Reported measurements

As measured, GdAl (for Gd) is found to have an effective paramagnetic moment of 8.15 μB.
As measured, DyCu4Al (P6/mmm, CaCu5 type, for Dy) is found to have an effective paramagnetic moment of 10.11 μB.
UPt3 (for U) was studied experimentally, and its effective paramagnetic moment equals 2.9 μB.
Ni(NH3)6Cl2 (for Ni) was studied experimentally, and its effective paramagnetic moment equals 3.32 μB.
FeCl3 (Curie-Weiss fit, for Fe) was studied experimentally, and its effective paramagnetic moment equals 5.73 μB.
SmRh4B4 (CeCo4B4 type, for Sm) was studied experimentally, and its effective paramagnetic moment equals 0.63 μB.
CsOsF6 (approximate, Curie law, for Os) was studied experimentally, and its effective paramagnetic moment equals 3.3 μB.
As measured, Sm2S3 (for Sm, 293 K) is found to have an effective paramagnetic moment of 1.55 μB.
As measured, Eu2O3 (temperature-dependent effective moment at T, not Curie-Weiss fit, for Eu, 400 K) is found to have an effective paramagnetic moment of 3.57 μB.
Er2S3 (γ, for Er, 298 K) was studied experimentally, and its effective paramagnetic moment equals 9.6 μB.
As measured, MoCl5 (Curie-Weiss paramagnet, for Mo, 298 K) is found to have an effective paramagnetic moment of 1.52 μB.
As measured, UOSe (P4/nmm, PbFCl type, Curie-Weiss fit above 300 K transition, for U) is found to have an effective paramagnetic moment of 3.3 μB.
CsMnF5 (approximate value, for Mn) was studied experimentally, and its effective paramagnetic moment equals 3.9 μB.
As measured, GdNiAl (for Gd) is found to have an effective paramagnetic moment of 8.04 μB.
As measured, GdRh3 (for Gd) is found to have an effective paramagnetic moment of 7.85 μB.
As measured, EuPdSn (Pnma, TiNiSi type, for Eu) is found to have an effective paramagnetic moment of 8.27 μB.
Fe0.02TaSe2 (powder, 3R, for Fe) was studied experimentally, and its effective paramagnetic moment equals 4.9 μB.
As measured, KO2 (II (tetragonal CaC2 type), per O2- molecular ion, for O) is found to have an effective paramagnetic moment of 2.01 μB.
As measured, TbFeO3 (Pnma, for Tb) is found to have an effective paramagnetic moment of 9.7 μB.
As measured, PuF3 (magnetically concentrated, for Pu) is found to have an effective paramagnetic moment of 1.2 μB.
As measured, Fe3P (for Fe) is found to have an effective paramagnetic moment of 1.94 μB.
As measured, CuCl2 (for Cu) is found to have an effective paramagnetic moment of 2.02 μB.
As measured, (NH4)2Ni(SO4)2(H2O)6 (from 290 K susceptibility assuming Curie law, corrected for diamagnetism and TIP, for Ni, 290 K) is found to have an effective paramagnetic moment of 3.1 μB.
As measured, U2Os3Al9 (Y2Co3Ga9 type, for U, along [001]) is found to have an effective paramagnetic moment of 3.02 μB.
As measured, La0.65Ca0.35MnO3 (Curie-Weiss fit at 1610 Oe, for Mn) is found to have an effective paramagnetic moment of 5.5 μB.
NiS2 (Pa-3, pyrite, for Ni) was studied experimentally, and its effective paramagnetic moment equals 2.48 μB.
La13Cu9V4O38.5 (P63/m, fit below 20 K, coupled Cu3 trimers, for Cu) was studied experimentally, and its effective paramagnetic moment equals 0.62 μB.
KCr(SO4)2(H2O)12 (for Cr, 80 K) was studied experimentally, and its effective paramagnetic moment equals 3.8 μB.
Sm3S4 (for Sm, 298 K) was studied experimentally, and its effective paramagnetic moment equals 2.37 μB.
Rb2CrBr4(H2O)2 (approximate, common value for the salt series, for Cr, 90 to 295 K) was studied experimentally, and its effective paramagnetic moment equals 4.8 μB.
GdAg (Pm-3m, CsCl type, for Gd) was studied experimentally, and its effective paramagnetic moment equals 8.57 μB.
Co0.6Ni0.4As3 (Im-3, skutterudite, for Ni) was studied experimentally, and its effective paramagnetic moment equals 1.24 μB.